Laboratory data

Task: give the experimental result for Rb (heat of sublimation).
Answer: cohesive energy 20 kcal/mol

Task: give the experimental result for Fe.
Answer: cohesive energy 100 kcal/mol

Task: give the experimental result for AlAs (four-coordinate structure).
Answer: cohesive energy 178 kcal/mol

Task: give the experimental result for MnBr2 (experimental atomization energy per formula unit).
Answer: cohesive energy 209 kcal/mol

Task: give the experimental result for SiO2 (experimental atomization energy of crystalline solid, per formula unit).
Answer: cohesive energy 446 kcal/mol

Q: What cohesive energy has been measured for B (sublimation enthalpy at 298 K, recommended mean, 298 K)?
A: 133 kcal/mol.

Q: What cohesive energy has been measured for Mg (sublimation enthalpy at 298 K, 298 K)?
A: 35 kcal/mol.

Task: give the experimental result for W (sublimation enthalpy at 298 K, 298 K).
Answer: cohesive energy 200 kcal/mol